Experimental results

Q: What resistivity has been measured for SrVO3 (film, perovskite, epitaxial film on LaAlO3, pulsed laser deposited at 700 C, mixed V4+/V5+ likely, 77 K)?
A: 3 μΩ cm.